- Ba4Sr2Nd8Ti18O54 (pseudo-tungsten-bronze, at microwave frequency): static permittivity (experimental) 98
- TlI (temperature doubtful, printed as about 20 K): static permittivity (experimental) 20.4
- Bi0.5Na0.5TiO3 (film, eps33, at 10 or 100 kHz): static permittivity (experimental) 171
- TiO2 (brookite, at 75 cm wavelength, along a): static permittivity (experimental) 78
- Si3N4 (amorphous, film, thin-film dielectric in electroluminescent devices): static permittivity (experimental) 8.5
- CaMg(CO3)2 (dolomite, radio frequencies, natural mineral, along c): static permittivity (experimental) 6.11
- Ba0.9Bi0.1Zn0.05Zr0.05Ti0.9O3 (ceramic): static permittivity (experimental) 2550
- MgO (cubic, at 1 MHz, 298 K): static permittivity (experimental) 9.65